UO3(MoO3)2(H2O)4 (iriginite) | experimental | density 3.8 g/cm³
Ir (Fm-3m, fcc, uncertain, 298 K) | experimental | density 22 g/cm³
Sm (trigonal) | experimental | density 7.5 g/cm³
MgSO4(H2O)7 (epsomite, from specific gravity) | experimental | density 1.7 g/cm³
NaBa4Ge3S10Cl (hexagonal, calculated from X-ray cell) | experimental | density 3.8 g/cm³
FeCl3 (R-3, molysite, calculated from cell) | experimental | density 2.9 g/cm³
Fe2(SO4)3(H2O)7 (kornelite, specific gravity of mineral) | experimental | density 2.3 g/cm³
Ca(UO2)2(PO4)2(H2O)10 (autunite, printed as specific gravity) | experimental | density 3.1 g/cm³
W (Im-3m, bcc, uncertain, 298 K) | experimental | density 19 g/cm³
Ag0.82La3SnS7 (hexagonal, calculated from lattice parameters, 453 K) | experimental | density 5 g/cm³
PdBi (sobolevskite) | experimental | density 12 g/cm³
Zr(NO3)4(H2O)5 (triclinic) | experimental | density 2.1 g/cm³